## PbS (p-type, 1e18 cm-3 excess S, for Pb, 773 to 1073 K)
Measured results
activation energy of diffusion: 1 eV

## V (α, for H, 173 to 298 K)
Measured results
activation energy of diffusion: 0.039 eV

## CaF2 (for Ca, 1073 to 1523 K)
Measured results
activation energy of diffusion: 3.8 eV

## RbBr (intermediate-temperature region, for Kr, 465 to 595 K)
Measured results
activation energy of diffusion: 1.7 eV